Reported measurements

TiAl3 (Pm-3m, metastable L1_2, AuCu3 type, made by mechanical alloying) | experimental | unit cell a = 4 Å
Al2PO4(OH)3 (augelite) | experimental | unit cell c = 5.07 Å
K3Lu(SO4)3 (structure type 3, monoclinic, unique axis c, Bb setting) | experimental | unit cell a = 10.39 Å, b = 9.12 Å, c = 14.69 Å
PbSe (film, tangential, 175 nm epitaxial layer on KCl(100), 0.16% strain) | experimental | unit cell a = 6.14 Å
Y2Si2O7 (yttrialite β) | experimental | unit cell a = 6.84 Å, c = 4.69 Å
Li5PuO6 (P3112, Li5ReO6 type) | experimental | unit cell a = 5.19 Å, c = 14.48 Å
BaCd11 (tetragonal) | experimental | unit cell a = 12.04 Å, c = 7.74 Å
Li2O (Fm-3m, fluorite) | experimental | unit cell a = 4.62 Å